formula, source, diffusion prefactor D0 [cm²/s]
"Ti (polycrystal, β, first of two listed Arrhenius terms, for Nb, 1273 to 1873 K)", experimental, 0.005
"Nb0.03U0.97 (γ, intrinsic diffusion in alloy, approximate, for Nb, 966 to 1298 K)", experimental, 0.0071